{"formula": "YbB6 (300 K)", "source": "measured", "microindentation hardness [kgf/mm²]": 3080}
{"formula": "Cr3Si (polycrystal, matrix of porous hot-pressed billet with Cr particles, 150 h milled 15:1, oxygen contaminated)", "source": "measured", "microindentation hardness [kgf/mm²]": 1048}
{"formula": "MoC", "source": "measured", "microindentation hardness [kgf/mm²]": 1499}
{"formula": "Cu5Ge4As3Se6 (50 g load, limit of homogeneous range)", "source": "measured", "microindentation hardness [kgf/mm²]": 430}
{"formula": "ZnTe (20 g load)", "source": "measured", "microindentation hardness [kgf/mm²]": 90}
{"formula": "HfN (cubic, 50 gf load)", "source": "measured", "microindentation hardness [kgf/mm²]": 1640}
{"formula": "HfSi2 (load 50 g)", "source": "measured", "microindentation hardness [kgf/mm²]": 930}
{"formula": "TaC0.83 (25 g load, approximate composition, unconfirmed maximum)", "source": "measured", "microindentation hardness [kgf/mm²]": 3000}
{"formula": "Mo2C (120 g load)", "source": "measured", "microindentation hardness [kgf/mm²]": 1800}
{"formula": "CuI (10 g load)", "source": "measured", "microindentation hardness [kgf/mm²]": 19.2}
{"formula": "CuInTe2", "source": "measured", "microindentation hardness [kgf/mm²]": 210}
{"formula": "Se (amorphous, vitreous, 298 K)", "source": "measured", "microindentation hardness [kgf/mm²]": 29}
{"formula": "Mo2B5 (120 g load)", "source": "measured", "microindentation hardness [kgf/mm²]": 2950}
{"formula": "AgGe2P3 (polycrystal, body-centred cubic)", "source": "measured", "microindentation hardness [kgf/mm²]": 730}
{"formula": "GaSb", "source": "measured", "microindentation hardness [kgf/mm²]": 420}
{"formula": "MoB2 (load 50 g)", "source": "measured", "microindentation hardness [kgf/mm²]": 1200}
{"formula": "Os2Be17", "source": "measured", "microindentation hardness [kgf/mm²]": 940}
{"formula": "Al2O3 (ceramic, sintered)", "source": "measured", "microindentation hardness [kgf/mm²]": 2080}
{"formula": "W (bcc, substrate metal under boride layer)", "source": "measured", "microindentation hardness [kgf/mm²]": 300}
{"formula": "Cu2GeSe3 (diamond type)", "source": "measured", "microindentation hardness [kgf/mm²]": 307}
{"formula": "Nb3B4 (rhombic)", "source": "measured", "microindentation hardness [kgf/mm²]": 2290}
{"formula": "NbC (NaCl type, 50-200 g load)", "source": "measured", "microindentation hardness [kgf/mm²]": 2400}
{"formula": "TiC (293 K)", "source": "measured", "microindentation hardness [kgf/mm²]": 3500}
{"formula": "NbN (load 100 g)", "source": "measured", "microindentation hardness [kgf/mm²]": 1461}